formula, source, heat capacity [J/(mol K)]
TiC (298 K), lab-measured, 34